With a band gap of approximately 0.28 eV, YMoB4 is a narrow-gap material.

Eg(Y6Ge2.5S14) = 1.71 eV.